[experimental] FeS2 (Pa-3, at 496 nm, pyrite type): refractive index = 2.5
[experimental] Cr2O3 (R-3c, at 589 nm, eskolaite, average of ordinary and extraordinary indices): refractive index = 2.5
[experimental] K2HfF6 (at 589 nm, greatest principal value): refractive index = 1.5
[experimental] GaAs (at 299792 nm, at 1 THz): refractive index = 3.6
[experimental] Be3Al2Si6O18 (at 589 nm, beryl, hydrothermal synthetic emerald, approximate, along c): refractive index = 1.6
[experimental] Ag3SbS3 (at 589 nm, pyrargyrite): refractive index = 3.1
[experimental] SiO2 (at 589 nm, melanophlogite): refractive index = 1.4
[experimental] Y3Al5O12 (at 600 nm): refractive index = 1.8
[experimental] BaHPO4 (at 589 nm, greatest principal value, 298 K): refractive index = 1.6
[experimental] WO3 (film, at 500 nm, effective index, CVD at 400 C on Si(111), as-deposited): refractive index = 2.2
[experimental] NH4H2PO4 (at 546.1 nm, along c): refractive index = 1.5
[experimental] BaSO4 (powder, barytes, average over orientations): refractive index = 1.6